composition, source, linear thermal expansion coefficient [10⁻⁶/K]
"La1.1Sr0.9CoO4 (Ruddlesden-Popper, oxygen-deficient, 573 to 973 K)", experimental, 25.4